Laboratory data

Measurements on Ba0.7Bi0.3Ti0.7Sc0.3O3 (ceramic) yield a breakdown field of 730 kV/cm.
By experiment, one obtains for Bi0.323Na0.2975Sr0.21675K0.15Ti0.85Nb0.15O3 (ceramic) a breakdown field of 290 kV/cm.